Laboratory data

compound & method & unit cell \\
\hline
AgI (F-43m, γ, zinc blende, 298 K) & experiment & a = 6.499 Å \\
PbTiO3 (perovskite, cubic or pseudocubic cell, 808 K) & experiment & a = 3.96 Å \\
CaZrO3 (GdFeO3-type perovskite, ambient conditions) & experiment & a = 5.591 Å, b = 5.761 Å, c = 8.017 Å \\
La0.25Na0.25K0.5Fe2As2 (I4/mmm, ThCr2Si2 type) & experiment & a = 3.85 Å, c = 13.21 Å \\
Fe2O3 (R-3c, powder, α) & experiment & a = 5.046 Å, c = 13.807 Å \\
Sm2Fe17N2.5 (R-3m, Th2Zn17 type) & experiment & a = 8.73 Å, c = 12.64 Å \\
NH4Cl (Fm-3m, rock salt, 523 K) & experiment & a = 6.547 Å \\
YNbO4 (β-fergusonite) & experiment & a = 7.037 Å, b = 10.945 Å, c = 5.298 Å \\
NbF4 (I4/mmm, SnF4 type) & experiment & a = 4.081 Å \\
In2Te3 (defect zinc blende) & experiment & a = 6.16 Å \\
Mg0.47Tl0.53 (Pm-3m, CsCl type) & experiment & a = 3.628 Å \\
HoBa2Cu3O6 (P4/mmm, oxygen-deficient perovskite, 298 K) & experiment & a = 3.865 Å, c = 11.824 Å \\
H1.7MoO3 & experiment & a = 3.77 Å, b = 13.967 Å, c = 4.055 Å \\
CsBr & experiment & a = 4.287 Å \\
WC0.82 (Fm-3m, β, fcc (B1)) & experiment & a = 4.215 Å \\
Zn3(AsO4)2(H2O)8 (köttigite) & experiment & b = 13.31 Å \\
NbZn3 (Pm-3m, powder, cubic, ordered Cu3Au-type arrangement) & experiment & a = 3.934 Å \\
Li7Pb2 (hexagonal) & experiment & a = 4.751 Å \\
ZrRh3 (Pm-3m, Cu3Au-type, zirconium-rich end of homogeneity range) & experiment & a = 3.928 Å \\
Ca10(PO4)6(OH)2 (powder, apatite) & experiment & a = 9.436 Å, c = 6.881 Å \\
CoGe2Tb2 (CoSc2Si2 type, B2/m setting, c unique, gamma 118.18 deg) & experiment & a = 10.569 Å, b = 10.209 Å, c = 4.212 Å \\
KDyP4O12 (α) & experiment & a = 7.23 Å, b = 8.35 Å, c = 7.91 Å \\
NaCaSr3Y(CO3)6(H2O)3 (donnayite-(Y)) & experiment & a = 9 Å, b = 8.999 Å, c = 6.793 Å \\
Ag3Ga (β, phase stable above 713 K) & experiment & a = 2.93 Å, c = 4.75 Å \\